Experiments find that Ca3(PO4)2 (β, 298 K) has a standard entropy of 236.9 J/(mol K).
Experiment gives Be2C (Fm-3m, CaF2 type, 298 K) a standard entropy of 16 J/(mol K).
Experiments find that PbO (red, 298.15 K) has a standard entropy of 67.81 J/(mol K).
Experiments find that CaSO4(H2O)2 (298 K) has a standard entropy of 194 J/(mol K).
Experiment gives NaBr (298 K) a standard entropy of 86.8 J/(mol K).
Experiment gives InI3 (298 K) a standard entropy of 203.3 J/(mol K).
Experiment gives CaZrO3 (298 K) a standard entropy of 100.08 J/(mol K).
Experiments find that CuBiS2 (298 K) has a standard entropy of 156 J/(mol K).
Experiment gives RuSe2 (298 K) a standard entropy of 80.8 J/(mol K).
Experiments find that Pb5Bi6Se14 (298 K) has a standard entropy of 1268 J/(mol K).
Experiments find that Ca2Pb (298 K) has a standard entropy of 105.5 J/(mol K).
Experiments find that SrCl2 (298 K) has a standard entropy of 117.15 J/(mol K).
Experiment gives Ag2S (orthorhombic, 298 K) a standard entropy of 144.01 J/(mol K).
Experiments find that Sm (298.15 K) has a standard entropy of 69.496 J/(mol K).
Experiments find that YN (298 K) has a standard entropy of 37.67 J/(mol K).
Experiment gives Nd (P63/mmc, approximately A3 (hexagonal), 298 K) a standard entropy of 73.7 J/(mol K).